Experimental results

formula & method & static permittivity \\
\hline
LaAlO3 (perovskite, approximate) & experiment & 24 \\
NH4H2AsO4 (constant stress (unclamped), in the basal plane) & experiment & 75 \\
SiO2 (amorphous, fused silica, Corning 7957, at 1 kHz) & experiment & 3.91 \\
Ca5Ta2TiO12 (Pnma, ceramic, orthorhombic complex perovskite, at microwave frequency) & experiment & 38 \\
Ca(La0.5Ta0.5)O3 (ceramic, perovskite, microwave frequency) & experiment & 23 \\
Ba3Zn0.3Co0.7NbTaO9 (ceramic, 1:2 ordered hexagonal perovskite, at microwave frequency, sintered at 1400 °C for 5 h) & experiment & 34.5 \\
CsH2AsO4 (unclamped, along a) & experiment & 61 \\
ZrO2 (film, approximate value) & experiment & 24 \\
KNbO3 (epsilon33, clamped, along c) & experiment & 24 \\
MgO (at 1 MHz, 293 K) & experiment & 9.69 \\
Ba3MnTa2O9 (ceramic, complex perovskite, microwave frequency) & experiment & 27 \\
PbS (Fm-3m, rock salt) & experiment & 174 \\
BeO (ceramic, 300 K) & experiment & 6 \\
GaAs (at 1 MHz, 298 K) & experiment & 12.8 \\
Ba0.2Sr0.8TiO3 (ceramic, at microwave frequency) & experiment & 363 \\
SiC (α, wurtzite, at 1 MHz) & experiment & 10.2 \\
(NH4)6Sb4(SO4)3F12 (perpendicular to c, independent of temperature, along a) & experiment & 7.6 \\
BaGa2Si2O8 (ceramic, at microwave frequency) & experiment & 7.6 \\
K0.5Bi0.5TiO3 (ceramic, tetragonal perovskite, at 1 kHz, unpoled, 2 mol% MnO2 added, 94.8% dense, 298 K) & experiment & 508 \\
LiNbO3 (trigonal (3m), low frequency, along c) & experiment & 32 \\
(K0.5Na0.5)0.97Li0.03(Nb0.9Ta0.1)O3 (ceramic, clamped, poled ceramic, 33 component, along c) & experiment & 890 \\
Ba0.42Sr0.28Nd0.3Mg0.15Ti0.85O3 (ceramic, at 4.05 GHz, sintered at 1500 C) & experiment & 93 \\
PbMg0.25Nb0.5Ti0.25O3 (perovskite, constant stress, poled along [111], along [111]) & experiment & 961 \\
Pb(Zn0.3333Nb0.6667)0.92Ti0.08O3 (along [001] poling axis, constant stress, multidomain, along [001], 298 K) & experiment & 7700 \\
LiH3(SeO3)2 (tensor component 22, along x2 axis, 298 K) & experiment & 12.9 \\
(Pb0.6Ba0.4)Nb2O6 (ceramic) & experiment & 1500 \\
ZrO2 (gate dielectric) & experiment & 25 \\
InAs (300 K) & experiment & 14.3 \\
GaAs (at 1 MHz, 298 K) & experiment & 13.1 \\
KH2PO4 (paraelectric tetragonal, along c, 298 K) & experiment & 21.8 \\
BN (ceramic, at 60 Hz) & experiment & 4.2 \\
(Pb0.85Nd0.10)(Ti0.99Mn0.01)O3 (ceramic, perovskite, poled, constant stress, perpendicular to poling axis, 298 K) & experiment & 313 \\